Values from experiment

When Au (at 650 nm, 298 K) is measured, the refractive index is 0.19. Researchers measured LiNbO3 (R3c, at 1600 nm, congruent composition, along c) and found that its refractive index is 2.1. When KLiSO4 (P63, at 546.1 nm, II, in the basal plane) is measured, the refractive index is 1.5. Researchers measured SiO2 (amorphous, at 656.27 nm, vitreous silica, 298 K) and found that its refractive index is 1.5. When LiNbO3 (at 633 nm, in the basal plane) is measured, the refractive index is 2.3. Researchers measured K2Cr2O7 (P-1, at 589 nm, lopezite, least principal value) and found that its refractive index is 1.7. When Sb2O5 (film, at 550 nm, dip-coated film) is measured, the refractive index is 1.9. Researchers measured BaWO4 (at 589 nm, tetragonal, along c, 298 K) and found that its refractive index is 1.8.